Measured properties

Experiments find that Cu2S (α, orthorhombic) has a density of 5.6 g/cm³.

Experiments find that CeB6 (cubic) has a density of 4.8 g/cm³.

Experiments find that Ca3Al2(SiO4)3 (Ia-3d, grossular, natural gem mineral) has a density of 3.61 g/cm³.

Experiments find that Pd3Si (Pnma, Fe3C type) has a density of 10.12 g/cm³.

Experiment gives Al2(SO4)3(H2O)16 (alunogen, synthetic) a density of 1.78 g/cm³.

Experiments find that Ag (specific gravity of solid metal) has a density of 10.5 g/cm³.

Experiment gives Ge (initial density of shock samples) a density of 5.33 g/cm³.

Experiments find that TaC has a density of 14.48 g/cm³.

Experiments find that Al (hard drawn, 298 K) has a density of 2.699 g/cm³.

Experiments find that CsPbBi3Se6 (α, orthorhombic, calculated from X-ray cell) has a density of 6.991 g/cm³.

Experiments find that CuAl6(PO4)4(OH)8(H2O)4 (P-1, turquoise) has a density of 2.7 g/cm³.

Experiment gives PbCrO4 (powder, pigment) a density of 5.96 g/cm³.